SiO2 (amorphous, film, implanted, N2 or dry O2 ambient, for Sb) | lab-measured | diffusion prefactor D0 3.7e-11 cm²/s
InSb (for Cd, 523 to 773 K) | lab-measured | diffusion prefactor D0 1e-05 cm²/s
Ge (trace concentration, for Li, 423 to 1124 K) | lab-measured | diffusion prefactor D0 0.0025 cm²/s
Au0.51Cd0.49 (Pm-3m, B2, for Au, 623 to 873 K) | lab-measured | diffusion prefactor D0 0.61 cm²/s
Nb (dilute D limit, for D) | lab-measured | diffusion prefactor D0 0.00054 cm²/s
NbO2 (P42/mnm, rutile, representative literature value, for O) | lab-measured | diffusion prefactor D0 0.015 cm²/s
TiB2 (for B) | lab-measured | diffusion prefactor D0 0.0006807 cm²/s
PbTe (tracer, Te-rich crystals, for Te, 833 to 993 K) | lab-measured | diffusion prefactor D0 2.4e-06 cm²/s
Ge (high-defect crystal, for Co, 1023 to 1123 K) | lab-measured | diffusion prefactor D0 0.0044 cm²/s
ZrC0.70 (for Zr, 2500 to 3100 K) | lab-measured | diffusion prefactor D0 1030 cm²/s
In (face-centred tetragonal, for In, 323 to 423 K) | lab-measured | diffusion prefactor D0 1.02 cm²/s
Co0.7Ni0.3 (polycrystal, paramagnetic region, for Co, 1323 to 1523 K) | lab-measured | diffusion prefactor D0 0.78 cm²/s
GaAs (fast component, anomalous diffusion, for Ag, 773 to 1433 K) | lab-measured | diffusion prefactor D0 0.0004 cm²/s
U0.78Zr0.22 (polycrystal, for Zr, 1173 to 1338 K) | lab-measured | diffusion prefactor D0 3.8e-06 cm²/s
Fe (bcc, interstitial solute, for H) | lab-measured | diffusion prefactor D0 0.001 cm²/s
Zr (α, for Mn, 893 to 1123 K) | lab-measured | diffusion prefactor D0 0.0024 cm²/s
Cu (for Au) | lab-measured | diffusion prefactor D0 0.69 cm²/s
Al0.507Ni0.493 (for Co, 1323 to 1623 K) | lab-measured | diffusion prefactor D0 57.7 cm²/s
V (bcc, self-diffusion, for V) | lab-measured | diffusion prefactor D0 0.014 cm²/s
Mg (P63/mmc, hcp, self-diffusion, for Mg, along c) | lab-measured | diffusion prefactor D0 1 cm²/s
In0.12Pb0.88 (polycrystal, for Pb, 468 to 558 K) | lab-measured | diffusion prefactor D0 0.00051 cm²/s
CaO (for Ca, 1738 to 2033 K) | lab-measured | diffusion prefactor D0 0.000112 cm²/s
Fe (Im-3m, α, fit to two combined data sets, for H) | lab-measured | diffusion prefactor D0 0.000415 cm²/s
Al (for Ge, 674 to 926 K) | lab-measured | diffusion prefactor D0 0.481 cm²/s
Mg (for Mg, along c) | lab-measured | diffusion prefactor D0 1 cm²/s
ZrSiO4 (I41/amd, zircon, 4He, natural, radiation dose 4.7e17 alpha/g, for He, along c) | lab-measured | diffusion prefactor D0 0.201 cm²/s
Fe (Im-3m, α, for C, 787 to 1059 K) | lab-measured | diffusion prefactor D0 0.0079 cm²/s
GaAs (for the Si(Ga)-Si(As) pair, from fits to concentration-dependent profiles; Cr-doped GaAs, for Si, 1123 to 1323 K) | lab-measured | diffusion prefactor D0 0.11 cm²/s
Ge (for Sb, 973 to 1128 K) | lab-measured | diffusion prefactor D0 3.2 cm²/s
Ge (intrinsic, tracer self-diffusion, for Ge, 808 to 1177 K) | lab-measured | diffusion prefactor D0 13.6 cm²/s
U (polycrystal, γ, for Au, 1058 to 1280 K) | lab-measured | diffusion prefactor D0 0.00486 cm²/s
Be (hcp, for Be, along c, 841 to 1321 K) | lab-measured | diffusion prefactor D0 0.62 cm²/s